Reported measurements

## Bi2Sr2CaCu2O8 (ceramic, Bi2212, highly textured, along c, 290 K)
Measured results
transverse speed of sound: 1750 m/s